Reported measurements

[experimental] YCr2Al20 (Fd-3m, CeCr2Al20 type): unit cell = a = 14.37 Å
[experimental] Ca(UO2)2(PO4)2(H2O)3 (P42, meta-autunite (9 A hydrate), tetragonal P4_2 supercell): unit cell = a = 19.72 Å, c = 16.92 Å
[experimental] NbB2 (P6/mmm, C32, Nb-rich): unit cell = a = 3.1 Å, c = 3.26 Å
[experimental] Ag8GeS6 (α, orthorhombic): unit cell = b = 7.51 Å